Another example is Li₃Ge₃Se₆, with a gap of about 2.08 eV. Eg(K₂HgSnSe₄) = 2.01 eV.